Researchers measured SnS (film, indirect, optical transmission) and found that its optical gap is 1.3 eV.
When InAs (1e+16 carriers per cm³, n-type, 300 K) is measured, the optical gap is 0.33 eV.
When BaTaO2N (powder, perovskite, diffuse reflectance onset, 298 K) is measured, the optical gap is 1.9 eV.
Researchers measured EuS (Fm-3m, rocksalt, reflectivity, 300 K) and found that its optical gap is 1.65 eV.